Ga2.5As1.5Se1.5
Band gap: 1.6 eV

Cs2Mo12Se14
Band gap: 0 eV